Experimental results

## Be (beta (bcc))
Measured results
melting point: 1560 K

## Mg9Na14(P2O7)8 (congruent)
Measured results
melting point: 1105 K

## Zr (I)
Measured results
melting point: 2125 K

## ZnO (P63mc, wurtzite)
Measured results
melting point: 2243 K